Laboratory data

compound & method & linear thermal expansion coefficient [10⁻⁶/K] \\
\hline
Al2O3 (sapphire, along c) & experiment & 8.5 \\
Au0.354Ag0.646 (273 to 373 K) & experiment & 17 \\
PbWO4 (I41/a, PbWO4-I, scheelite type, along c, 600 to 800 K) & experiment & 28.4 \\
InP & experiment & 4.56 \\
MoSi2 (ceramic, tetragonal, approximate) & experiment & 8.1 \\
SiC (ceramic, sintered, typical grade, 300 to 600 K) & experiment & 4 \\
Tm2O3 (Ia-3, C-type rare earth, approximate common value for several sesquioxides, 298 to 933 K) & experiment & 8.1 \\
YB4 (along c) & experiment & 6.4 \\
CdSe (hexagonal, point group 6mm, in the basal plane, 77 to 298 K) & experiment & 4.4 \\
NbB2 (along a, 300 to 1000 K) & experiment & 5.51 \\
RbHSO4 (along b, 200 K) & experiment & 50 \\
LaRu2 (500 K) & experiment & 10.4 \\